{"formula": "CrBO3", "source": "experimental", "Néel temperature [K]": 15}
{"formula": "CeFeAsO (Cmme, polycrystal, orthorhombic, Fe sublattice, spin-density wave)", "source": "experimental", "Néel temperature [K]": 140}
{"formula": "GdB6", "source": "experimental", "Néel temperature [K]": 16.4}
{"formula": "MnI2 (CdI2 type)", "source": "experimental", "Néel temperature [K]": 3.4}
{"formula": "CeB6 (Pm-3m, CaB6 type)", "source": "experimental", "Néel temperature [K]": 2.31}
{"formula": "Mn3Si (Fm-3m, DO3, non-collinear antiferromagnet)", "source": "experimental", "Néel temperature [K]": 25}
{"formula": "Dy (paramagnetic to helical transition)", "source": "experimental", "Néel temperature [K]": 178}
{"formula": "Nd (upper of two magnetic transitions)", "source": "experimental", "Néel temperature [K]": 19}
{"formula": "DyFeO3", "source": "experimental", "Néel temperature [K]": 645}
{"formula": "Ce (P63/mmc, β, dhcp, hexagonal sites)", "source": "experimental", "Néel temperature [K]": 13.7}
{"formula": "NiO (film, approximate, 20-monolayer (001) film on MgO(001))", "source": "experimental", "Néel temperature [K]": 470}
{"formula": "CeOs2Al10", "source": "experimental", "Néel temperature [K]": 28.7}
{"formula": "Fe0.787Cd0.213Cl2", "source": "experimental", "Néel temperature [K]": 13}
{"formula": "Fe1.11Te", "source": "experimental", "Néel temperature [K]": 68}
{"formula": "Cr2S3", "source": "experimental", "Néel temperature [K]": 120}
{"formula": "O2 (solid)", "source": "experimental", "Néel temperature [K]": 23.9}
{"formula": "Nd", "source": "experimental", "Néel temperature [K]": 19}
{"formula": "Ca2FeAlO5", "source": "experimental", "Néel temperature [K]": 333}
{"formula": "La2CuO4 (orthorhombic, onset, as-grown, oxygen content not fixed)", "source": "experimental", "Néel temperature [K]": 70}
{"formula": "La2CuO3.97 (Cmce, powder, orthorhombic (Cmca), approximate, oxygen deficiency y about 0.03)", "source": "experimental", "Néel temperature [K]": 300}
{"formula": "Co(OH)2 (brucite type, metamagnetic)", "source": "experimental", "Néel temperature [K]": 10}
{"formula": "TbMo6S8 (Chevrel phase)", "source": "experimental", "Néel temperature [K]": 1}
{"formula": "Fe2O3 (hematite, natural)", "source": "experimental", "Néel temperature [K]": 948}
{"formula": "La2CuO4 (approximate, depends sensitively on stoichiometry)", "source": "experimental", "Néel temperature [K]": 280}